- CdIn2Se4 (P-42m): microindentation hardness (lab-measured) 300 kgf/mm²
- TaSi2 (P6222, hexagonal): microindentation hardness (lab-measured) 1560 kgf/mm²
- Y2O3 (film, deposited at 538 °C, grain size 21 um, 298 K): microindentation hardness (lab-measured) 360 kgf/mm²
- Ta5Si3 (P63/mcm, hexagonal, stabilized by carbon, nitrogen and boron): microindentation hardness (lab-measured) 1350 kgf/mm²
- NbC (face-centred cubic): microindentation hardness (lab-measured) 2470 kgf/mm²
- Hf0.88Yb0.24O2.12 (cubic, load 100 g, in growth direction): microindentation hardness (lab-measured) 1439 kgf/mm²
- MoB (α, load 50 g): microindentation hardness (lab-measured) 2350 kgf/mm²
- Sc3Si5: microindentation hardness (lab-measured) 897 kgf/mm²
- CrSi (50 g load): microindentation hardness (lab-measured) 1005 kgf/mm²
- Bi12TiO20 (sillenite, polished section): microindentation hardness (lab-measured) 380 kgf/mm²
- TaC0.91 (load 50 g): microindentation hardness (lab-measured) 2150 kgf/mm²
- CrN0.47 (hexagonal close-packed Cr2N, 50 g load): microindentation hardness (lab-measured) 1570 kgf/mm²
- TiC (film, reactively evaporated, deposited at 730 C, 298 K): microindentation hardness (lab-measured) 2955 kgf/mm²
- ZrSi2 (Cmcm, ceramic, C49, 100 g load, hot-pressed): microindentation hardness (lab-measured) 1030 kgf/mm²
- ZrSi2 (orthorhombic): microindentation hardness (lab-measured) 1063 kgf/mm²
- HfB2 (approximate value, floating-zone crystal): microindentation hardness (lab-measured) 3700 kgf/mm²
- NbN (cubic): microindentation hardness (lab-measured) 1670 kgf/mm²
- CoSi (293 K): microindentation hardness (lab-measured) 1000 kgf/mm²
- CrSi2 (100 g load, 293 K): microindentation hardness (lab-measured) 1000 kgf/mm²
- GaAs (load 20 g, extrapolated to crack-free impressions): microindentation hardness (lab-measured) 678.8 kgf/mm²
- Nb2C (P63/mmc, L'3 type, 50 g load): microindentation hardness (lab-measured) 2123 kgf/mm²
- TiC (Fm-3m, NaCl type, 20 g load): microindentation hardness (lab-measured) 3200 kgf/mm²
- Sb (film, electrodeposited from cyanide solution): microindentation hardness (lab-measured) 200 kgf/mm²
- CuGaSe2 (I-42d, chalcopyrite): microindentation hardness (lab-measured) 435 kgf/mm²